Reported measurements

By experiment, one obtains for Ti4.2Zr0.2V68.0Pd0.4Cr20.2Ni7.0 (Im-3m, bcc, phase in two-phase alloy, composition semi-quantitative from EDS) a unit cell of a = 2.98 Å.
Measurements on ZnTl2(PO3)4 yield a unit cell of a = 11.27 Å, b = 12.82 Å, c = 7.74 Å.